{"formula": "SmNi3CoB (modified Curie-Weiss fit)", "source": "experimental", "Curie-Weiss temperature [K]": 94}
{"formula": "FeO (fcc magnetic ion lattice)", "source": "experimental", "Curie-Weiss temperature [K]": -570}
{"formula": "NdCu4Al (P6/mmm, CaCu5 type)", "source": "experimental", "Curie-Weiss temperature [K]": 3.2}
{"formula": "YCo4B", "source": "experimental", "Curie-Weiss temperature [K]": 379}
{"formula": "NiS2 (440 to 900 K)", "source": "experimental", "Curie-Weiss temperature [K]": -1000}
{"formula": "LiMn2O4", "source": "experimental", "Curie-Weiss temperature [K]": -164}
{"formula": "NiCr2O4", "source": "experimental", "Curie-Weiss temperature [K]": -470}
{"formula": "Ni (Fm-3m, fcc)", "source": "experimental", "Curie-Weiss temperature [K]": 649}
{"formula": "SrCrF5", "source": "experimental", "Curie-Weiss temperature [K]": -18}
{"formula": "ErPtSn (P-62m, Fe2P type)", "source": "experimental", "Curie-Weiss temperature [K]": 10}
{"formula": "ErAu (Pm-3m, CsCl type)", "source": "experimental", "Curie-Weiss temperature [K]": -4}
{"formula": "N2H6FeF5 (powder, Curie-Weiss fit above 320 K)", "source": "experimental", "Curie-Weiss temperature [K]": -150}
{"formula": "GdNi1.85Fe0.15 (Fd-3m, MgCu2 type)", "source": "experimental", "Curie-Weiss temperature [K]": 224}
{"formula": "CsCoCl3 (along c)", "source": "experimental", "Curie-Weiss temperature [K]": -90}
{"formula": "HoCuAl (Fe2P type)", "source": "experimental", "Curie-Weiss temperature [K]": 13}
{"formula": "Gd7Rh3", "source": "experimental", "Curie-Weiss temperature [K]": 134}